Laboratory data

formula	static permittivity (experimental)
BaTiO3 (tetragonal, approximate, along a)	4000
SiO2 (quartz, at 33 MHz, in the basal plane)	4.34
SiO2 (amorphous, film, approximate value)	4
LiTaO3 (constant stress (free), along c)	44